Reported measurements

Q: What activation energy of diffusion has been measured for Ni0.92Mo0.08 (polycrystal, for Ni, 1273 to 1673 K)?
A: 56.4 kcal/mol.

Q: What activation energy of diffusion has been measured for Fe0.757Ni0.243 (for Fe, 1273 to 1473 K)?
A: 62 kcal/mol.

Q: What activation energy of diffusion has been measured for Bi2Te3 (for Sn, 533 to 773 K)?
A: 11.5 kcal/mol.

Task: give the experimental result for Ti (β, chemical diffusion, 2 at% Pu, for Pu, 1173 to 1373 K).
Answer: activation energy of diffusion 29.6 kcal/mol

Task: give the experimental result for Zn (for Hg, along c, 533 to 686 K).
Answer: activation energy of diffusion 19.7 kcal/mol

Q: What activation energy of diffusion has been measured for Ge (for Ge)?
A: 67.6 kcal/mol.

Q: What activation energy of diffusion has been measured for Cu0.754Pt0.246 (for Pt, 1219 to 1367 K)?
A: 51.4 kcal/mol.

Q: What activation energy of diffusion has been measured for Au0.525Cd0.475 (Pm-3m, B2, for Cd, 623 to 873 K)?
A: 31 kcal/mol.

Task: give the experimental result for Ta (bcc, low-temperature term of two-exponential fit, for Ta).
Answer: activation energy of diffusion 99.1 kcal/mol

Q: What activation energy of diffusion has been measured for K (for K, 221 to 334 K)?
A: 9.36 kcal/mol.

Task: give the experimental result for Ag0.508Au0.492 (for Au).
Answer: activation energy of diffusion 44.1 kcal/mol

Q: What activation energy of diffusion has been measured for Ti (polycrystal, β, 99.62% pure, for C, 1373 to 1673 K)?
A: 20 kcal/mol.